Measured properties

| formula | unit cell, experimental |
|---|---|
| NaCrSe2 (R-3m, CsCl2I type) | a = 3.708 Å, c = 20.29 Å |
| LiH3(SeO3)2 | a = 6.258 Å, b = 7.886 Å, c = 5.433 Å |
| Al2O3 (R-3c) | a = 4.763 Å |
| Na3.98Ca1.02GaSb3 (monoclinic, 200 K) | a = 9.151 Å, b = 8.985 Å, c = 12.23 Å |